Laboratory data

compound, source, static permittivity
"NaNO2 (orthorhombic, unclamped, along axis 1)", experimental, 7.4
Zn1.8Ti0.133Zr0.667Fe0.4O4 (β), experimental, 31
"P2O3 (solid at melting point, slightly impure sample, 295 K)", experimental, 3.2
"MgO (film, at 1 MHz, 80 nm MBE film on p-GaN, 298 K)", experimental, 9.9
"Ba2Sr2Sm2Ti6Ta4O29 (ceramic, at microwave (GHz) frequency)", experimental, 114
"(NH4)2SO4 (at 1 kHz, 293 K)", experimental, 9.8
"Sm(Nb0.5Ta0.5)TiO6 (ceramic, microwave frequency)", experimental, 39.3
"((Na0.4625Li0.0375K0.5)(Nb0.89Sb0.11)O3)0.97(CaZrO3)0.03 (ceramic, 001-textured, F001 96%, approximate)", experimental, 3100
"I2 (component eps33, at 0.05-10 MHz, along c, 298 K)", experimental, 40
"CaSO4(H2O)2 (gypsum, along b)", experimental, 5.15
"Al2O3 (R-3c, ceramic, α (corundum), 99% Al2O3 ceramic, 298 K)", experimental, 9.6
"BaB2O4 (β, unclamped (constant stress), in the basal plane)", experimental, 6.7
"LiNbO3 (constant stress (free), along c)", experimental, 28.5
SrF2, experimental, 6.6
"LiNbO3 (R3c, clamped, along c)", experimental, 29.5
"H2O (ice Ih, 273.15 K)", experimental, 91.2
Bi0.47Na0.47Ba0.06TiO3 (ceramic), experimental, 396
"BaSO4 (baryte, along c)", experimental, 7.63
"C (Fd-3m, diamond, type IIa, 300 K)", experimental, 5.93
"LiB3O5 (Pna21, at 1 kHz, approximate, loss 0.05, along y, 298 K)", experimental, 7
"SiO2 (amorphous, quartz glass, at 10 GHz, glass fibre, purity at least 99.9%)", experimental, 3.74
"ZnO (P63mc, wurtzite, constant stress, in the basal plane)", experimental, 9.26
"PbNb2O6 (ceramic, about 96% dense, sintered at 1250 C, 298 K)", experimental, 430
"SiO2 (amorphous, film, deposited from TEOS)", experimental, 4